Values from experiment

composition, source, density [g/cm³]
"NH4NO3 (orthorhombic, 298 K)", measured, 1.7
"RbV(SO4)2(H2O)12 (cubic, 293 K)", measured, 1.9
CaMg0.4Fe0.6Si2O6 (hedenbergite), measured, 3.4
BeB12, measured, 2.4
"S (β, monoclinic)", measured, 1.9
"Mn2Ce(AsO4)(OH)4 (Pban, retzian-(Ce), calculated from X-ray cell)", measured, 4.6
SiO2 (quartz), measured, 2.6
MgSO4(H2O)4 (leonhardtite (starkeyite)), measured, 2
"Al5Cu2Mg8Si6 (Q phase, hexagonal)", measured, 2.8
PrBr3, measured, 5.3
KIO3 (291 K), measured, 4
LaF3, measured, 5.9
"LiBeAs (P4/nmm, ZrSiS type)", measured, 3.4
"MgCl2(H2O)6 (bischofite, observed)", measured, 1.6
Pb (technically pure), measured, 11
"Ca2Mn7Si10O28(OH)2(H2O)5 (P-1, triclinic, calculated from cell data)", measured, 3
"Na2SrGeS4 (trigonal, calculated from lattice parameters)", measured, 3
Fe3Al2(SiO4)3 (almandine), measured, 4.2
Na2S2O3(H2O)5 (293 to 298 K), measured, 1.7
"Ca3Al2O6 (Pa-3, cubic)", measured, 3
"In (tetragonal, 298 K)", measured, 7.3
"Na3AgSnSe4 (monoclinic, calculated from X-ray cell)", measured, 4.4
"Ca2MgSi2O7 (P-421m, melilite, 298 K)", measured, 2.9
Cd (hexagonal), measured, 8.6
"CaHAsO4(H2O) (haidingerite, 298 K)", measured, 3
CuCl2 (anhydrous), measured, 3.4
"InAs (F-43m, zincblende, 300 K)", measured, 5.7
ReSi2, measured, 11
U(UO2)3(PO4)2(OH)6(H2O)2 (metavanmeersscheite), measured, 4.5
KTaO3 (perovskite type), measured, 7
"Ge (fcc, 293 K)", measured, 5.3
Sb (grey), measured, 6.6